formula, source, static permittivity
"TeO2 (P41212, paratellurite, neither constant stress nor constant strain, along c)", lab-measured, 24.9
"K2CrO4 (at 60 MHz, 298 K)", lab-measured, 7.3
"(PbZn0.3333Nb0.6667O3)0.88(PbTiO3)0.12 (eps33, constant stress, along poling axis)", lab-measured, 612.4
BaO (298 K), lab-measured, 31.1